composition & method & nanoindentation hardness [GPa] \\
\hline
SiO2 (amorphous, fused silica, peak load 5852 uN) & experiment & 9.76 \\
SrTiO3 (Pm-3m, (110) face, cubic, Berkovich tip, 3000 uN load) & experiment & 12 \\
TiN (film, 300 nm pulsed-laser-deposited film on oxidized Si(111), substrate influence likely) & experiment & 12.5 \\
BiFeO3 (film, rhombohedral, polycrystalline film on Pt-buffered glass) & experiment & 5.9 \\
Ta (film, thin coating, possible substrate influence) & experiment & 6.8 \\
Au (deep indents at high load) & experiment & 0.36 \\
SiO2 (amorphous, film, LTO deposited oxide on Si, 298 K) & experiment & 10 \\
W0.99Ta0.01 (polycrystal, unimplanted, 200-300 nm depth) & experiment & 6.26 \\